Measured properties

According to lab measurements, LiOH (SnO type, 298 K) has a standard entropy of 42.7 J/(mol K).
In the laboratory, TiF4 (298 K) shows a standard entropy of 131 J/(mol K).
According to lab measurements, Mg(OH)2 (P-3m1, brucite, assessed for consistency with phase equilibria, 298 K) has a standard entropy of 63.06 J/(mol K).
In the laboratory, Ca4Al2(CO3)0.5(OH)13(H2O)4 (AFm, 298 K) shows a standard entropy of 668.3 J/(mol K).